Values from experiment

As measured, Fe2O3 (R-3c, hematite, 100 g load) is found to have a Vickers hardness of 1040 kgf/mm².